Values from experiment

- SnSe (orthorhombic distorted rock salt, 300 K): density (experimental) 6.18 g/cm³
- LiNO3 (R-3c): density (experimental) 2.38 g/cm³